compound & method & hyperfine field [T] \\
\hline
Eu0.8Y0.2MnO3 (Eu3+ site, induced field, approximate, extrapolated to 0 K, for Eu) & experiment & 4 \\
LiFe2F6 (tri-rutile, Fe3+ site, for Fe, 4.2 K) & experiment & 60 \\
Fe2O3 (R-3c, powder, hematite, natural hematite in red ochre, main fraction without Morin transition, for Fe, 80 K) & experiment & 53 \\
Fe5Si3 (η, hexagonal, low-field Fe site, extrapolated to 0 K, for Fe, 0 K) & experiment & 14 \\
TbCo3FeB (6i2 site, for Fe, 85 K) & experiment & 14 \\
Fe (Im-3m, polycrystal, bcc, metallic foil, for Fe, 298 K) & experiment & 33 \\
NdBi (for Nd) & experiment & 295 \\
GdCoSi (dilute Sn impurity probe, field negative in sign, for Sn, 77 K) & experiment & 28 \\
Fe5Ge3 (P63/mmc, β, B8_2, 2d site, for Fe, 298 K) & experiment & 18 \\
RbMnCl3(H2O)2 (α, internal field at second proton site, below 4.56 K, for H) & experiment & 0.29 \\
Fe2O3 (maghemite, for Fe, 297 K) & experiment & 51 \\
Fe3P (powder, tetragonal, FeIII site, first component, ball-milled multiphase powder, for Fe) & experiment & 22 \\